Values from experiment

| formula | activation energy of diffusion [kcal/mol], experimental |
|---|---|
| Pb (for Cd, 423 to 593 K) | 21.23 |